Experimental results

Re3Si5Y2 (tP40 (Fe3Sc2Si5 type)) | experimental | superconducting temperature 1.76 K
Ti0.74Zr0.07Nb0.19 (cast and deformed) | experimental | superconducting temperature 7.9 K
Y0.5Pr0.5Ba2Cu3O7.10 | experimental | superconducting temperature 21.5 K
NdMo6Se8 (Chevrel phase, rhombohedral) | experimental | superconducting temperature 8.2 K
NbN0.9O0.1 (Fm-3m, powder, δ, B1 (NaCl), approximate, partly transformed powder) | experimental | superconducting temperature 14 K
Al | experimental | superconducting temperature 1.175 K
Cr5Ru3 | experimental | superconducting temperature 2.1 K
Tc3W2 (P42/mnm, CrFe type (tP30)) | experimental | superconducting temperature 7.9 K
ScPt2 (Fd-3m, C15) | experimental | superconducting temperature 0.7 K
PrO0.5F0.5BiS2 (zero field, resistive transition) | experimental | superconducting temperature 3.1 K
Rb3C60 (fcc) | experimental | superconducting temperature 29.4 K
PbBaYSrCu3O8 | experimental | superconducting temperature 50 K
Cr0.80Os0.20 | experimental | superconducting temperature 2.5 K
YBa2Cu3O7 (untwinned crystals) | experimental | superconducting temperature 93 K
Y2C3 (I-43d, Pu2C3 type) | experimental | superconducting temperature 14.7 K
Nb3Ga | experimental | superconducting temperature 20 K
Mo6S6I2 (Chevrel) | experimental | superconducting temperature 14 K
Be (bulk) | experimental | superconducting temperature 0.026 K
Co0.2Ni0.1Cu0.1Rh0.3Ir0.3Zr2 (I4/mcm, CuAl2-type tetragonal) | experimental | superconducting temperature 8 K
Fe30Zr70 (amorphous, metallic glass) | experimental | superconducting temperature 1.9 K
Sn (mean free path 187 nm) | experimental | superconducting temperature 3.72 K
YbBa2Cu3O7 (orthorhombic, oxygen content 7-x) | experimental | superconducting temperature 89.3 K
Ga | experimental | superconducting temperature 1.083 K
Ba0.6K0.4BiO3 | experimental | superconducting temperature 29 K
YBa2Cu3O6.4 (oxygen content inferred from lattice parameters) | experimental | superconducting temperature 25 K
Al0.131Cr0.088V0.781 (cubic) | experimental | superconducting temperature 1.46 K
EuBaSrCu3O7 | experimental | superconducting temperature 88 K
YBa2Cu3O6.8 | experimental | superconducting temperature 74 K
HgBa2Ca2Cu3O8 (oxygen content 8+delta, delta not stated; highest value at ambient pressure) | experimental | superconducting temperature 135 K
V3Si (fast-neutron irradiated 4x10^20 cm^-2, annealed 750 C) | experimental | superconducting temperature 15.15 K
YBa2Cu3O7 (film, zero resistivity, transition width 3 K, rf sputtered) | experimental | superconducting temperature 87 K
Bi2Sr2CuO6 (n=1, approximate, zero resistance) | experimental | superconducting temperature 10 K